Values from experiment

## Al57Li32Cu11 (icosahedral quasicrystal, 298 K)
Measured results
Vickers hardness: 5.2 GPa

## Re
Measured results
Vickers hardness: 2.5 GPa

## BAs (cubic)
Measured results
Vickers hardness: 22 GPa

## TiN (ceramic, 99% dense, grain size 140 nm)
Measured results
Vickers hardness: 23 GPa

## ReB2 (hexagonal)
Measured results
Vickers hardness: 22 GPa

## Cu50Zr50 (amorphous, 293 K)
Measured results
Vickers hardness: 5.7 GPa

## Pt
Measured results
Vickers hardness: 0.4 GPa

## LaB6 (cubic, load 7.2 N)
Measured results
Vickers hardness: 21 GPa

## Al2O3 (ceramic, corundum, 298 K)
Measured results
Vickers hardness: 23 GPa

## Al2O3 (MgO doped)
Measured results
Vickers hardness: 12 GPa

## BaY2O4 (orthorhombic)
Measured results
Vickers hardness: 3.2 GPa

## ZnTe (F-43m, sphalerite, 20 g load)
Measured results
Vickers hardness: 0.9 GPa

## SiC (ceramic, hot pressed with 2.5 wt% AlN, 0.5 wt% B4C, mixed 4H/6H, 1 kgf load)
Measured results
Vickers hardness: 21 GPa

## SiC (F-43m, ceramic, 3C, nanocrystalline, 10 nm average grain size, asymptotic value, sintered at 25 GPa and 1400 C)
Measured results
Vickers hardness: 42 GPa

## TiN (ceramic, load 0.5 N, nanocrystalline, sintered 1200 C at 4 GPa, 1-3% porosity, 293 K)
Measured results
Vickers hardness: 25 GPa

## Al2O3 (ceramic, grain size 6 um, 99% dense)
Measured results
Vickers hardness: 19 GPa